Experimental results

- Au (sublimation to monatomic vapour, 298 K): cohesive energy (measured) 92 kcal/mol
- Be (P63/mmc, hcp): cohesive energy (measured) 75 kcal/mol